composition, source, density [g/cm³]
"GaAs (F-43m, zincblende, 300 K)", lab-measured, 5.303
"MgSiO3 (high clinoenstatite (triclinic), 298 K)", lab-measured, 3.075
"SnF2 (C2/c, monoclinic, 293 K)", lab-measured, 4.8749
Rb2Mg(SO4)2(H2O)6 (monoclinic Tutton's salt), lab-measured, 2.38
"K2Se (cubic, 298 K)", lab-measured, 2.29
"CsBa2I5 (P21/c, monoclinic)", lab-measured, 4.8
Cu4Si, lab-measured, 7.53
PtI3 (298 K), lab-measured, 7.414
"Mo2C (β, hexagonal L'3)", lab-measured, 9.18
"CaMg(CO3)2 (R-3, dolomite, natural, analysed, nearly pure)", lab-measured, 2.86
"Cu9Ag5HgS8 (balkanite, calculated from cell)", lab-measured, 6.64
Tb2S3 (orthorhombic), lab-measured, 6.28